Values from experiment

- Ni (Fm-3m, fcc, for Mo, 1423 to 1673 K): activation energy of diffusion (measured) 68.9 kcal/mol
- Zn (for Ga, along c, 513 to 676 K): activation energy of diffusion (measured) 18.4 kcal/mol
- Fe0.9912Mo0.0088 (polycrystal, paramagnetic range, for Fe, 953 to 1173 K): activation energy of diffusion (measured) 63.6 kcal/mol
- MgAl2O4 (for Mg): activation energy of diffusion (measured) 78 kcal/mol
- Ag (dilute impurity, for In): activation energy of diffusion (measured) 40.63 kcal/mol
- Zr (α, for H, 723 to 973 K): activation energy of diffusion (measured) 9.47 kcal/mol
- Ti0.17U0.83 (γ, intrinsic diffusion, 16.5-18 at% Ti, for Ti, 1223 to 1348 K): activation energy of diffusion (measured) 40 kcal/mol
- MgAl2O4 (Fd-3m, spinel, for O, 1623 to 1873 K): activation energy of diffusion (measured) 136 kcal/mol
- Na (polycrystal, for Au, 274 to 350 K): activation energy of diffusion (measured) 2.21 kcal/mol
- Fe (Fm-3m, γ (fcc), dilute, for P, 1223 to 1573 K): activation energy of diffusion (measured) 46.2 kcal/mol
- Fe0.96Ti0.04 (polycrystal, for Fe, 1273 to 1673 K): activation energy of diffusion (measured) 48.9 kcal/mol
- Zn (for Zn, along c, 473 to 688 K): activation energy of diffusion (measured) 22 kcal/mol
- Au0.525Cd0.475 (for Cd, 643 to 843 K): activation energy of diffusion (measured) 31 kcal/mol
- AgCl (for Cl): activation energy of diffusion (measured) 36.3 kcal/mol
- Cu (polycrystal, for Au, 979 to 1283 K): activation energy of diffusion (measured) 45.7 kcal/mol
- Cu0.696Zn0.304 (for Zn, 873 to 1173 K): activation energy of diffusion (measured) 40.07 kcal/mol
- Mo (for Mo, 2153 to 2543 K): activation energy of diffusion (measured) 110 kcal/mol
- Fe (Im-3m, α, bcc, for Fe): activation energy of diffusion (measured) 67.2 kcal/mol
- Zn (P63/mmc, hcp, for Zn, along c): activation energy of diffusion (measured) 21.9 kcal/mol
- C (for Ni, in the basal plane, 813 to 1193 K): activation energy of diffusion (measured) 47.2 kcal/mol
- Cu (for Cu): activation energy of diffusion (measured) 50 kcal/mol
- Pb0.5Tl0.5 (for Pb, 480 to 596 K): activation energy of diffusion (measured) 24.44 kcal/mol
- Fe0.9Co0.1 (polycrystal, for Co, 1233 to 1493 K): activation energy of diffusion (measured) 73.8 kcal/mol
- Fe (Im-3m, α, ferromagnetic, for Ni, 873 to 953 K): activation energy of diffusion (measured) 58.7 kcal/mol
- Zn (for In, in the basal plane, 544 to 686 K): activation energy of diffusion (measured) 19.6 kcal/mol
- Ti (polycrystal, β, second of two Arrhenius terms, for V, 1173 to 1818 K): activation energy of diffusion (measured) 57.2 kcal/mol
- KAlSi3O8 (orthoclase, Or94 composition, for Na, 773 to 1073 K): activation energy of diffusion (measured) 53 kcal/mol
- SiO2 (amorphous, fused silica, for He, 300 to 500 K): activation energy of diffusion (measured) 5.6 kcal/mol
- Ag0.958Sn0.042 (for Ag, 973 to 1103 K): activation energy of diffusion (measured) 39.7 kcal/mol
- Ta (for Y, 1473 to 1773 K): activation energy of diffusion (measured) 72.2 kcal/mol
- CuZn (β-brass, disordered, for Zn, 772 to 991 K): activation energy of diffusion (measured) 18.78 kcal/mol
- Mo0.02U0.98 (γ, interdiffusion, for Mo, 1123 to 1323 K): activation energy of diffusion (measured) 47.5 kcal/mol